Laboratory data

[experimental] Ni (absolute saturation): saturation moment per atom = 0.605 μB
[experimental] Er (P63/mmc, hcp): saturation moment per atom = 9.1 μB
[experimental] Pr2Fe23B3 (I-43d, at 5 T, 1.5 K): saturation moment per atom = 1.88 μB
[experimental] Pd2MnSn (Fm-3m, L2_1): saturation moment per atom = 1.06 μB
[experimental] Ce3Co11B4 (P6/mmm, 20 K): saturation moment per atom = 0.271 μB
[experimental] Co2TiGe (Fm-3m, L2_1): saturation moment per atom = 0.445 μB
[experimental] Ho (at ~0 K, along b): saturation moment per atom = 10.34 μB
[experimental] Eu0.6Nd0.4O0.6N0.4 (Fm-3m, NaCl type, 4.2 K): saturation moment per atom = 1.27 μB
[experimental] Ni0.7018Rh0.2982 (from spontaneous magnetization): saturation moment per atom = 0.235 μB
[experimental] Fe3Ge (ε (hexagonal)): saturation moment per atom = 1.65 μB
[experimental] SmNi3MnB: saturation moment per atom = 0.22 μB
[experimental] Ni0.8Mn0.2 (at elevated temperature, not extrapolated to 0 K, 96 K): saturation moment per atom = 0.43 μB
[experimental] Gd2Co14B (in 150 kOe field, 4.2 K): saturation moment per atom = 0.318 μB
[experimental] Mn4N (0 K): saturation moment per atom = 0.2 μB
[experimental] SrRuO3 (perovskite, approximate, ground state): saturation moment per atom = 0.32 μB
[experimental] CrTe (extrapolated to 0 K, 0 K): saturation moment per atom = 1.2 μB
[experimental] Fe80B20 (amorphous, approximate value, per Fe atom): saturation moment per atom = 1.6 μB
[experimental] Zn0.65Ge0.35Co0.7Mn1.3O4 (spinel): saturation moment per atom = 0.014 μB
[experimental] CsMn0.65Ni0.35F3 (in the basal plane, 4.2 K): saturation moment per atom = 0.284 μB
[experimental] EuRu4Sb12 (Im-3, filled skutterudite, printed per Eu): saturation moment per atom = 0.429 μB
[experimental] YFe10Cr2 (I4/mmm, ThMn12 type, average per 3d transition metal atom): saturation moment per atom = 1.31 μB
[experimental] ErNiAl (P-62m, Fe2P type, extrapolated from fields up to 20 kOe): saturation moment per atom = 2.47 μB
[experimental] TbFe0.8Mn1.2 (Fd-3m, powder, C15 (MgCu2 type), 4.2 K): saturation moment per atom = 2.06 μB
[experimental] ZrZn2: saturation moment per atom = 0.0533 μB